Experimental results

Task: give the experimental result for Na2WO4 (orthorhombic).
Answer: heat of fusion 23.85 kJ/mol

Q: What heat of fusion has been measured for H2Se (cubic)?
A: 2.51 kJ/mol.

Q: What heat of fusion has been measured for Tl2SnSe3?
A: 23.4 kJ/mol.

Task: give the experimental result for TiCl4.
Answer: heat of fusion 9.97 kJ/mol

Q: What heat of fusion has been measured for Na2Ti2O5?
A: 109.62 kJ/mol.

Q: What heat of fusion has been measured for Hf?
A: 26.1 kJ/mol.

Q: What heat of fusion has been measured for SbCl3 (orthorhombic)?
A: 13 kJ/mol.

Task: give the experimental result for Li3AlF6 (epsilon).
Answer: heat of fusion 86.19 kJ/mol

Q: What heat of fusion has been measured for Ca?
A: 9.33 kJ/mol.

Task: give the experimental result for BCl3.
Answer: heat of fusion 2.11 kJ/mol

Task: give the experimental result for W (bcc).
Answer: heat of fusion 52.31 kJ/mol

Task: give the experimental result for Th (bcc).
Answer: heat of fusion 13.8 kJ/mol